- ScF3 (298 K): formation enthalpy (experimental) -1658 kJ/mol
- BaSO4 (298 K): formation enthalpy (experimental) -1473 kJ/mol